## Fe (Im-3m, bcc)
Lab-measured results
elastic constant C11: 230 GPa

## C (cubic, 298 K)
Lab-measured results
elastic constant C11: 1080 GPa

## TiO2 (P42/mnm, rutile, 373 K)
Lab-measured results
elastic constant C11: 267 GPa

## Er (P63/mmc, hcp, adiabatic, 300 K)
Lab-measured results
elastic constant C11: 84 GPa

## Y3Al5O12 (garnet, 300 K)
Lab-measured results
elastic constant C11: 334 GPa

## PbMg0.2367Nb0.4733Ti0.29O3 (constant field, poled crystal)
Lab-measured results
elastic constant C11: 124 GPa

## GaSb (cubic, 298 K)
Lab-measured results
elastic constant C11: 88 GPa

## Mg2SiO4 (forsterite (olivine))
Lab-measured results
elastic constant C11: 328 GPa

## ZrN (Fm-3m, rock salt)
Lab-measured results
elastic constant C11: 471 GPa

## NbN (film, cubic, epitaxial (001) film on MgO)
Lab-measured results
elastic constant C11: 556 GPa

## LiF (cubic, 298 K)
Lab-measured results
elastic constant C11: 114 GPa

## Al2O3 (R-3c, corundum, 1200 K)
Lab-measured results
elastic constant C11: 457 GPa

## Na0.91Ca0.09Al1.09Si2.91O8 (plagioclase, natural An9, finely twinned, treated as monoclinic, X=a Y=b Z=c*)
Lab-measured results
elastic constant C11: 75 GPa

## Cd0.5Zn0.5Te (zincblende)
Lab-measured results
elastic constant C11: 60 GPa

## Mn3Al2Si3O12 (spessartite, garnet, 95 mol% spessartite, 298 K)
Lab-measured results
elastic constant C11: 310 GPa

## Ta
Lab-measured results
elastic constant C11: 261 GPa

## AgI (α (bcc), 613 K)
Lab-measured results
elastic constant C11: 15 GPa

## ThO2 (Fm-3m, fluorite)
Lab-measured results
elastic constant C11: 367 GPa

## Pb0.939Tl0.061 (296 K)
Lab-measured results
elastic constant C11: 49 GPa

## Cu (fcc)
Lab-measured results
elastic constant C11: 168 GPa

## AgCl (230 K)
Lab-measured results
elastic constant C11: 64 GPa

## SiO2 (P3121, α-quartz, constant electric field, 298 K)
Lab-measured results
elastic constant C11: 86 GPa

## RbBr (300 K)
Lab-measured results
elastic constant C11: 32 GPa

## Be (hexagonal)
Lab-measured results
elastic constant C11: 289 GPa